Experimental results

- LaKMn0.8Fe0.2MoO6 (polycrystal, orthorhombic double perovskite, 298 K): unit cell (measured) a = 10.44 Å, b = 9.96 Å, c = 13.05 Å
- Ti3Cu4 (I4/mmm, Ti3Cu4 type): unit cell (measured) c = 19.94 Å